Some typical values of the band gap are 1.12 eV for europium monoxide and 4.77 eV for CsH₃(SeO₃)₂.